## LiNbO3 (r33)
Experimental results
Pockels coefficient: 33 pm/V